Values from experiment

Researchers measured ZnGeP2 (I-42d, chalcopyrite, 298 K) and found that its smallest direct gap is 2.37 eV. Researchers measured As2Se3 (optical absorption and photoconduction) and found that its smallest direct gap is 2.2 eV. Researchers measured Si (298 K) and found that its smallest direct gap is 3.37 eV. Researchers measured CdO (Fm-3m, rocksalt, optical band gap) and found that its smallest direct gap is 2.3 eV. Researchers measured C (Fd-3m, diamond, approximate, zone-centre direct transition, reflectivity) and found that its smallest direct gap is 7.3 eV. Researchers measured CaS (Fm-3m, NaCl type, direct gap at X point, 2 K) and found that its smallest direct gap is 5.34 eV. When GaP (Gamma-Gamma) is measured, the smallest direct gap is 2.86 eV. Researchers measured FeSi2 (Cmce, film, β, polycrystalline on Si(100), ion beam synthesis, Y point, photoreflectance, 77 K) and found that its smallest direct gap is 0.92 eV.